Reported measurements

By experiment, one obtains for Zn (hexagonal) an elastic constant C44 of 37.8 GPa.

Measurements on Pd (cubic, adiabatic, 298 K) yield an elastic constant C44 of 72 GPa.

Measurements on Ta (473 K) yield an elastic constant C44 of 79.83 GPa.

Measurements on Co2SiO4 (400 K) yield an elastic constant C44 of 46.2 GPa.

By experiment, one obtains for CaCO3 (R-3c, calcite) an elastic constant C44 of 35 GPa.

By experiment, one obtains for AgCl (80 K) an elastic constant C44 of 6.76 GPa.

By experiment, one obtains for Ni80P20 (amorphous, film, electroless film, transversely isotropic, axis 3 = growth direction, 303 K) an elastic constant C44 of 35.2 GPa.

Measurements on Fe3O4 (magnetite, spinel, 298 K) yield an elastic constant C44 of 98.7 GPa.

Measurements on W (cubic, 773 K) yield an elastic constant C44 of 155.16 GPa.

Measurements on NaCl (Fm-3m, NaCl type, 300 K) yield an elastic constant C44 of 12.78 GPa.

By experiment, one obtains for ZnO (P63mc, wurtzite) an elastic constant C44 of 38 GPa.

By experiment, one obtains for CaMoO4 (I41/a, powellite, 298 K) an elastic constant C44 of 36.8 GPa.

By experiment, one obtains for Ag0.94Pd0.06 an elastic constant C44 of 48.1 GPa.

By experiment, one obtains for Ag (cubic, 298 K) an elastic constant C44 of 46.1 GPa.

By experiment, one obtains for CuZn (β-brass, 298 K) an elastic constant C44 of 82.2 GPa.

By experiment, one obtains for C (Fd-3m, diamond, 298 K) an elastic constant C44 of 566 GPa.

By experiment, one obtains for RbAl(SO4)2(H2O)12 (alum) an elastic constant C44 of 8.44 GPa.

By experiment, one obtains for C (Fd-3m, diamond, 300.7 K) an elastic constant C44 of 578.1 GPa.

By experiment, one obtains for KI (Fm-3m, NaCl type, 298 K) an elastic constant C44 of 3.73 GPa.

By experiment, one obtains for CaF2 (160 K) an elastic constant C44 of 35.06 GPa.